Reported measurements

- AuSb2 (Pa-3, pyrite type): unit cell (measured) a = 6.647 Å